KAlSiO4 (kalsilite, natural mineral, 2.1% Na2O, 1.6% Fe2O3) | experimental | unit cell a = 5.14 Å, c = 8.66 Å
ZnTi2 (I4/mmm, C11_b (MoSi2 type)) | experimental | unit cell a = 3.04 Å, c = 10.68 Å
NdGaO3 (GdFeO3-type perovskite, ambient conditions) | experimental | unit cell a = 5.43 Å, b = 5.5 Å, c = 7.71 Å
Fe1.7Cr1.3O4 (Fd-3m, spinel, 293 K) | experimental | unit cell a = 8.41 Å
Pu3U (eta, tetragonal) | experimental | unit cell a = 10.57 Å, c = 10.76 Å
Ag12S3Se3SnTe (triclinic) | experimental | unit cell a = 7.85 Å, b = 7.2 Å, c = 6.3 Å
CuAlSnS4 (α, cubic) | experimental | unit cell a = 10.24 Å
Y0.7Pr0.3Ba2Cu3O7.05 | experimental | unit cell a = 3.83 Å, b = 3.87 Å, c = 11.64 Å
Na3O(CN) (Pm-3m, anti-perovskite) | experimental | unit cell a = 4.54 Å
TiC0.6 | experimental | unit cell a = 4.31 Å
BaFe8Al4O19 (powder, M-type hexaferrite) | experimental | unit cell a = 5.81 Å, c = 22.87 Å
SiO2 (low-cristobalite) | experimental | unit cell a = 4.97 Å, c = 6.93 Å
Nd1.85Ce0.15CuO3.93 (tetragonal) | experimental | unit cell a = 3.95 Å, c = 12.07 Å
La3InN (cubic) | experimental | unit cell a = 5.1 Å
NiCoTiO4 (Fd-3m, spinel) | experimental | unit cell a = 8.42 Å
Ba8Ti2.2Ta4.64O24 (8H) | experimental | unit cell a = 5.8 Å, c = 18.91 Å